Reported measurements

According to lab measurements, Re3P4 (monoclinic) has a unit cell of a = 12.18 Å.